Laboratory data

composition & method & electronic permittivity \\
\hline
CsI (298 K) & experiment & 3.09 \\
Si3N4 & experiment & 4 \\
KBr (298 K) & experiment & 2.36 \\
AgI (square of refractive index, labelled sodium D line) & experiment & 4.85 \\
GaN (P63mc, wurtzite, in the basal plane) & experiment & 5.16 \\
AgInSe2 (along c, 300 K) & experiment & 7.16 \\
GaP & experiment & 9.091 \\
InP (F-43m, zinc blende, 300 K) & experiment & 9.52 \\